Laboratory data

- GeH0.04 (amorphous, film, extrapolated gap, hydrogenated, sputtered at 410 K, optical absorption): optical gap (measured) 0.9 eV
- SiC (P63mc, 4H, from absorption edge, optical transmission, 298 K): optical gap (measured) 3.3 eV